Task: give the experimental result for BeS (F-43m, zincblende, 298 K).
Answer: unit cell a = 4.89 Å

Task: give the experimental result for YbHo2Se4 (α, rhombohedral CaHo2Se4 type).
Answer: unit cell a = 4.09 Å, c = 20.33 Å

Task: give the experimental result for Pd11Te2Se2 (Fd-3m, miessiite, cubic).
Answer: unit cell a = 12.448 Å

Task: give the experimental result for UPt3 (hcp).
Answer: unit cell a = 5.76 Å, c = 4.9 Å

Q: What unit cell has been measured for Ga2Rh5As (orthorhombic)?
A: b = 10.215 Å, c = 4.019 Å.

Q: What unit cell has been measured for Ho2S3 (Sb2S3 type)?
A: a = 10.57 Å, b = 3.848 Å, c = 10.4 Å.

Task: give the experimental result for VSi2 (hexagonal).
Answer: unit cell c = 6.374 Å

Q: What unit cell has been measured for CsF?
A: a = 6.008 Å.

Q: What unit cell has been measured for Ag8SiSe6 (cubic, 298 K)?
A: a = 10.87 Å.

Q: What unit cell has been measured for Na4Mn5Si10O24(OH)6(H2O)6 (P31m, zakharovite)?
A: a = 14.58 Å, c = 37.71 Å.

Task: give the experimental result for BaGa4Se7 (monoclinic).
Answer: unit cell a = 7.63 Å, b = 6.51 Å, c = 14.7 Å

Task: give the experimental result for AgTmSe2 (orthorhombic, AgErSe2 type).
Answer: unit cell a = 4.19 Å, b = 6.85 Å, c = 13.68 Å

Q: What unit cell has been measured for NiO1.004 (bunsenite, cubic NaCl type, 50.1 at.% O, prepared at 1000 C)?
A: a = 4.18 Å.

Q: What unit cell has been measured for MoO2 (distorted rutile, rutile-type subcell of distorted form)?
A: a = 4.86 Å, c = 2.79 Å.

Q: What unit cell has been measured for Mg3(PO4)2(H2O)8 (bobierrite)?
A: b = 27.654 Å, c = 4.639 Å.

Task: give the experimental result for SrCl2 (Fm-3m, C1 (fluorite or antifluorite type)).
Answer: unit cell a = 6.98 Å

Q: What unit cell has been measured for YClH0.69 (R-3m, ZrBr type)?
A: a = 3.752 Å, c = 27.516 Å.

Task: give the experimental result for Cs2KScCl6 (Fm-3m, elpasolite).
Answer: unit cell a = 10.873 Å

Q: What unit cell has been measured for NaNiO2 (O'3)?
A: a = 5.33 Å, b = 2.86 Å, c = 5.59 Å.

Task: give the experimental result for CdO (Fm-3m, sodium chloride structure, 298 K).
Answer: unit cell a = 4.69 Å

Q: What unit cell has been measured for SrCl2 (Fm-3m, fluorite)?
A: a = 6.974 Å.

Task: give the experimental result for Dy6NiSi2S14 (hexagonal).
Answer: unit cell a = 9.77 Å, c = 5.695 Å

Q: What unit cell has been measured for In2Ag (I4/mcm, γ, CuAl2 type (C16))?
A: a = 6.87 Å, c = 5.6 Å.

Task: give the experimental result for Pr3Fe27.56Ti1.44 (Nd3(Fe,Ti)29 type).
Answer: unit cell a = 10.63 Å, b = 8.59 Å, c = 9.74 Å